[experimental] TmAu2In (Fm-3m, L2_1 (Heusler), for Tm): effective paramagnetic moment = 7.06 μB
[experimental] DyPd2Si (Pnma, Fe3C type, for Dy): effective paramagnetic moment = 10.61 μB
[experimental] CrF2 (P21/c, for Cr): effective paramagnetic moment = 4.3 μB
[experimental] GdAl1.55Ni0.45 (for Gd): effective paramagnetic moment = 8.73 μB